## Cr2N (film, ion-plasma coating on steel, glow-discharge cleaned, 298 K)
Measured results
work function: 3.5 eV

## Sb (amorphous)
Measured results
work function: 4.5 eV

## Al
Measured results
work function: 4 eV

## W ((113) face)
Measured results
work function: 4.2 eV

## Co (P63/mmc, hcp)
Measured results
work function: 5 eV

## Sm2O3 (apparent (Richardson) work function, pulsed emission)
Measured results
work function: 3.3 eV

## W (approximate value for thermionic electron gun filament)
Measured results
work function: 4.5 eV

## VC (coating on tantalum, 17.5% combined C, 1603 to 1703 K)
Measured results
work function: 3.9 eV